In the laboratory, ZrB2 shows a Knoop hardness of 22.5 GPa.
According to lab measurements, C (Fd-3m, diamond) has a Knoop hardness of 90 GPa.